[experimental] CuMnO2 (crednerite): Néel temperature = 65 K